Experimental results

formula & method & effective paramagnetic moment [μB] \\
\hline
HoRhSi (Pnma, TiNiSi type, for Ho) & experiment & 11 \\
Co (fit 1500 to 1720 K, for Co) & experiment & 3.1 \\
DyBe13 (fit above 9 K, for Dy) & experiment & 10 \\
Gd (P63/mmc, α, for Gd, 298 K) & experiment & 8 \\
Pd80Si20 (amorphous, dilute Cr impurity in the host alloy, for Cr) & experiment & 3.6 \\
Ni0.9086Cu0.0584Si0.0330 (fcc, modified Curie-Weiss fit with Pauli term, for Ni) & experiment & 1.3 \\
K2VCl6 (for V, 300 K) & experiment & 1.8 \\
Ce2NiGe3 (polycrystal, AlB2-derived hexagonal, fit above 100 K, for Ce) & experiment & 2.6 \\
HoB4 (for Ho, 82 to 300 K) & experiment & 11 \\